Laboratory data

Fe (δ, bcc, high-temperature phase) | measured | unit cell a = 2.932 Å
Li1.3Al0.3Sn0.2Ti1.5(PO4)3 (R-3c, powder, NASICON-type, nominal composition, minor AlPO4 impurity) | measured | unit cell a = 8.522 Å, c = 20.919 Å
Co3Sn2 (P63/mmc, high-temperature, Ni2In type) | measured | unit cell a = 4.111 Å, c = 5.179 Å
Sn(SeO3)2 (α, cubic) | measured | unit cell a = 8.172 Å